Measured properties

| formula | activation energy of diffusion [kJ/mol], measured |
|---|---|
| Ta (Im-3m, bcc, for C) | 162 |
| Ni0.689Fe0.311 (for Ni, 1087 to 1473 K) | 217.3 |
| Pd (Einstein coefficient in beta-hydride, extrapolated to zero hydrogen content and zero pressure, for H, 208 to 338 K) | 27.1 |
| Au (for Ag, 1046 to 1312 K) | 169.1 |
| Si (diamond cubic, for Si, 1200 to 1650 K) | 483 |
| Ag (for Ag, 1038 to 1218 K) | 181.7 |
| Ce (γ, for Ag, 853 to 968 K) | 88.3 |
| Cu (for Zn, 914 to 1157 K) | 175.6 |
| Fe (α, approximate value, self-diffusion, for Fe) | 250 |
| Co0.891Ni0.109 (for Ni, 1417 to 1570 K) | 262.5 |
| Cu (for Bi, 1074 to 1349 K) | 178 |
| Te (for Te, along c, 578 to 673 K) | 168.52 |
| SiO2 (β-quartz, tritiated water vapour at 0.061 MPa, concentration-dependent D, for H2O, along c, 993 to 1123 K) | 100 |
| Fe0.109Co0.891 (for Co, 1073 to 1283 K) | 251.2 |
| Fe0.9938Mo0.0062 (polycrystal, paramagnetic, for Fe, 953 to 1173 K) | 257.1 |
| Ni (for Mn, 1400 to 1600 K) | 281 |